Values from experiment

## GaP (shallow acceptor, for Zn)
Measured results
defect level above the valence band: 70 meV

## Si (acceptor level, p-type oxygen-rich Si annealed at 430 °C for 140 min, for oxygen thermal donor)
Measured results
defect level above the valence band: 350 meV

## Ge (acceptor, for B)
Measured results
defect level above the valence band: 10.47 meV

## GaP (F-43m, zincblende, acceptor, P site, for Si)
Measured results
defect level above the valence band: 203 meV

## SiC (4H, acceptor, for B)
Measured results
defect level above the valence band: 330 meV

## InAs (acceptor, on As site, for Ge)
Measured results
defect level above the valence band: 14 meV

## InSb (F-43m, zincblende, acceptor, for Ge)
Measured results
defect level above the valence band: 9.25 meV

## GaAs (acceptor, for C)
Measured results
defect level above the valence band: 28 meV

## CdTe (acceptor, high Cl concentration, complex assignment tentative, for Cd vacancy-2Cl_Te complex)
Measured results
defect level above the valence band: 45 meV

## GaN (film, acceptor, A1 shallow effective-mass-like state, for Mg)
Measured results
defect level above the valence band: 225 meV

## Ge (acceptor, for In)
Measured results
defect level above the valence band: 11.4 meV

## GaAs (acceptor, ground state 1S3/2, low temperature, epitaxial layers, for Mg)
Measured results
defect level above the valence band: 28.4 meV